Mg6Si4O10(OH)8 (C2/m, at 589 nm, antigorite, least principal value) | experimental | refractive index 1.56
Na2HPO4(H2O)7 (at 671 nm, monoclinic, greatest principal value) | experimental | refractive index 1.4497
InAs (at 25000 nm) | experimental | refractive index 3.264
CaSO4(H2O)0.5 (at 589 nm, α-hemihydrate, least principal value) | experimental | refractive index 1.559